Band gap
- CsInSe₂: 2.81 eV
- Na₂In₂GeSe₆: 2.47 eV